Experimental results

RbF (298 K) was studied experimentally, and its heat capacity equals 50.7 J/(mol K).
SiC (β, 293 K) was studied experimentally, and its heat capacity equals 28.6 J/(mol K).
As measured, Y3Al5O12 (Ia-3d, garnet, Nd-doped laser crystal, 273 to 293 K) is found to have a heat capacity of 348 J/(mol K).
As measured, Na2B4O7(H2O)10 (298 K) is found to have a heat capacity of 614.5 J/(mol K).
Hf (from polynomial fit to data, 298.15 K) was studied experimentally, and its heat capacity equals 25.728 J/(mol K).
CaAl4O7 (powder, 298 K) was studied experimentally, and its heat capacity equals 194 J/(mol K).
Bi (specific heat relative to water = 1, historical 1819 measurement) was studied experimentally, and its heat capacity equals 25.2 J/(mol K).
As measured, Fe3C (Pnma, cementite, 298 K) is found to have a heat capacity of 107.12 J/(mol K).